composition	Knoop hardness (experimental) [kgf/mm²]
W (Im-3m, (001) face, bcc, along [100])	445
SiO2 (amorphous, vitreous, approximate)	550
ZnSe (cubic, 100 g load)	105
SiC (ceramic, hot-pressed, 0.5 kg load)	2020
Ge ((112) face, 25 g load)	845
Zr (hcp, 99.5% purity)	230
Al (polycrystal, approximate, as-cast 99.999% Al, 5 g load, 298 K)	45
B4C (ceramic, seal grade, density 2408 kg/m3)	2800
Nb0.8Ti0.2 (annealed 1500 C, aged at 300 C)	330
KCl (Fm-3m, NaCl type)	8
TlCl (500 g load, along [110])	12.8
PbSe (Fm-3m, rock salt)	72
NiAl ((001) face, load-independent value extrapolated from load dependence, along [010])	218.5
UO2 (cubic)	525
TiSi (Pnma, B27, 100 g load)	1039
C (Fd-3m, (110) face, diamond, along [110])	9500
B4C (100 g load, primary boron carbide, random crystal orientation, 298 K)	2800
MgAl2O4 (Fd-3m, ceramic, spinel)	1645
Al2O3 (ceramic, 1 kg load)	1440
GaN (F-43m, zincblende)	1830
Ge (cubic, 298 K)	692
SiC	2585
Si3N4 (β)	1600
TiN	2300
ThC (cubic)	1000
Al2O3 (100 g load, fused alumina, 99.27% Al2O3)	2000
Gd2O3	486
B (approximate value)	3000
NaCl (rocksalt, along [110])	16
TaZr3C4 (100 g load)	1385
SiC (F-43m, (100) face, cubic (β), 100 g load, indenter parallel to edge, natural face)	2525
SiC (polycrystal, CVD material, 500 g load)	2540